SiO2 (quartz, AT-cut, rotated plate axes) by measurement -> piezoelectric coefficient e26 0.0965 C/m²